Researchers measured SrRuO3 (film, 6 unit cells thick, strained on Nb-doped SrTiO3 (001)) and found that its Curie temperature is 135 K.
When YbFe0.8Ni0.2O2.8F0.2 is measured, the Curie temperature is 615 K.
Researchers measured In0.91Mn0.09As (film, p-type, single heterostructure on GaSb) and found that its Curie temperature is 55 K.
Researchers measured Ba2Cu2Fe28O46 (X-type hexaferrite) and found that its Curie temperature is 767 K.
When MnNiSi (powder, orthorhombic Co2P type) is measured, the Curie temperature is 616 K.
When Zr0.6Nb0.4Fe2 is measured, the Curie temperature is 210 K.
Researchers measured La(Fe0.81Si0.19)13 (Fm-3c, NaZn13 type) and found that its Curie temperature is 262 K.
Researchers measured SmCoCu4 and found that its Curie temperature is 117 K.
Researchers measured CoFe2O4 and found that its Curie temperature is 783 K.
Researchers measured La0.7Sr0.3Mn0.9Co0.1O3 (R-3c) and found that its Curie temperature is 324 K.
Researchers measured La0.8Ba0.2Mn0.9Fe0.1O3 and found that its Curie temperature is 193 K.
When Pt0.9901Co0.0099 is measured, the Curie temperature is 6.8 K.
When ThNiFe4 is measured, the Curie temperature is 525 K.
Researchers measured LaCo13 (Fm-3c, NaZn13 type) and found that its Curie temperature is 1290 K.
When Fe6(OH)8O4CO3(H2O)3 (ferric green rust, x = 1, approximate, synthetic) is measured, the Curie temperature is 80 K.
Researchers measured Eu0.95Gd0.05Se (approximate) and found that its Curie temperature is 20 K.
When Ga0.93Mn0.07As (highest value reported, at Mn solubility limit) is measured, the Curie temperature is 170 K.
Researchers measured Pr0.9Pb0.1MnO3 and found that its Curie temperature is 150 K.
When TmIr2 is measured, the Curie temperature is 1 K.
When Ni3Mn (Pm-3m, Cu3Au type, ordered) is measured, the Curie temperature is 753 K.
Researchers measured Er (hexagonal) and found that its Curie temperature is 20 K.
When DyZn is measured, the Curie temperature is 144 K.
Researchers measured CeAgSb2 (P4/nmm, ZrCuSi2 type, onset in M(T)) and found that its Curie temperature is 9.6 K.
Researchers measured Ni and found that its Curie temperature is 627 K.